Values from experiment

Q: What melting point has been measured for TlSn2I5 (congruent)?
A: 314 °C.

Q: What melting point has been measured for CaFeSiO4 (Pnma, olivine)?
A: 1210 °C.

Task: give the experimental result for As2O3 (Fd-3m, arsenolite (cubic), metastable phase).
Answer: melting point 278 °C

Q: What melting point has been measured for TiO2 (P42/mnm, rutile)?
A: 1840 °C.

Task: give the experimental result for Yb.
Answer: melting point 815 °C

Task: give the experimental result for Na2HfF6 (incongruent).
Answer: melting point 535 °C

Task: give the experimental result for Al (commercially pure).
Answer: melting point 658 °C

Q: What melting point has been measured for AgGaSiSe4 (congruent)?
A: 774 °C.

Task: give the experimental result for NdB6 (cubic, CsCl type).
Answer: melting point 2610 °C

Task: give the experimental result for Y2Mo3O12.
Answer: melting point 1310 °C

Q: What melting point has been measured for Be3TiO5?
A: 1800 °C.

Task: give the experimental result for Pd9Te4 (incongruent).
Answer: melting point 605 °C

Task: give the experimental result for Ag8SiTe6 (congruent).
Answer: melting point 870 °C

Q: What melting point has been measured for NaY(WO4)2 (I41/a, scheelite, congruent, doped with 6 at% rare earth)?
A: 1210 °C.

Task: give the experimental result for Pb.
Answer: melting point 322 °C

Q: What melting point has been measured for CsBrI2?
A: 196 °C.